[measured] LaMnO3 (stoichiometric, with weak parasitic ferromagnetism): magnetic order = antiferromagnetic
[measured] CuO (C2/c, tenorite, commensurate collinear below 213 K): magnetic order = antiferromagnetic
[measured] Co(NH4)2(SO4)2(H2O)6 (monoclinic): magnetic order = antiferromagnetic
[measured] Yb3Pt4: magnetic order = antiferromagnetic
[measured] Pr3Co11B4: magnetic order = ferromagnetic
[measured] FePO4 (Pnma, η (heterosite)): magnetic order = antiferromagnetic
[measured] CuMnAs (Pnma, orthorhombic, TiNiSi type): magnetic order = antiferromagnetic
[measured] CuF2 (P21/c, monoclinic distorted rutile): magnetic order = antiferromagnetic
[measured] UPb3 (Pm-3m, powder, AuCu3 type): magnetic order = antiferromagnetic
[measured] CoF2 (tetragonal, two-sublattice collinear, moments along tetragonal axis): magnetic order = antiferromagnetic
[measured] MnWO4 (commensurate collinear AF1 ground state below 7.6 K): magnetic order = antiferromagnetic
[measured] KMnF4(H2O) (canted, weak ferromagnetic component): magnetic order = antiferromagnetic